The band gap of CeRhGe₃ is 0 eV, as it is metallic. It takes approximately 2.4 eV to lift an electron across the band gap of Li₂BaGeSe₄. With a band gap of 2.42 eV, SrHgGeSe₄ is a semiconductor. For Tl₄GeSe₄, $E_g$ = 1.6 eV.